Reported measurements

formula	static permittivity (measured)
Ba0.96Pb0.04TiO3 (ceramic)	1100
PbZr0.6Ti0.4O3 (film, at 1 kHz, random orientation)	608
LiTaO3 (along a, 298 K)	51
K0.46Bi0.46Ba0.08TiO3 (ceramic, at 10 kHz, lossy (tan delta 0.260), 298 K)	418
Pr2O3 (film, grown by PVD)	30
GaP (table mostly at 300 K)	10.7
Y2O2S (approximate)	18
Sm0.71Y0.29TiNbO6 (ceramic, microwave frequency)	22
SiO2 (amorphous, vitreous)	3.78
LiNbO3 (free, constant stress, along c)	28.5
SiO2 (amorphous, fused silica, microwave substrate)	3.78
CdTiO3 (293 K)	200
Pb0.988(Ti0.48Zr0.52)0.976Nb0.024O3 (ceramic, perovskite, tetragonal, poled, clamped (constant strain), perpendicular to poling axis, in the basal plane)	916
Ba3Zn0.7Co0.3NbTaO9 (ceramic, perovskite, microwave frequency, over 95.5% dense)	36.58
PbSO4 (Pnma, polycrystal, baryte structure, 298 K)	19.43
KH2AsO4 (constant stress, in the basal plane)	54
BaTiO3 (ceramic, typical commercial piezoelectric ceramic, 298 K)	1200
(CaTiO3)0.45(Li0.5Nd0.5TiO3)0.45(Dy0.3333Nd0.3333TiO3)0.1 (ceramic, microwave frequency)	105.1
CdS (hexagonal, in the basal plane, 300 K)	8.7
CaNb2O6 (at 5-500 kHz, along a, 298 K)	22.8
SrZrO3 (ceramic)	26.5
ZnO (film, at 100 kHz, sputtered at 30 mTorr)	11
Pb0.70Ba0.30Nb2O6 (ceramic, poled piezoelectric ceramic, eps33 along poling axis)	900
Yb2O3 (bixbyite, approximate value)	11
SiO2 (amorphous, at 1 MHz, 298 K)	3.9
Bi1.5ZnTa1.5O7 (cubic pyrochlore (α-BZT), at 5.2 GHz)	64
Al2O3 (ceramic, at 912 MHz, sintered, density 3.91 g/cm3, 295 K)	9.29
Si3N4 (at 6 GHz, polymorph unclear)	8.2
GaN (P63mc, wurtzite)	9
Zn1.8Ti0.4Zr0.4Fe0.4O4 (β)	36
PbZr0.55Ti0.45O3 (film, rhombohedral perovskite, [111]-oriented film, 600 nm thick, along [111])	1170
NaCl (Fm-3m, rock salt)	5.89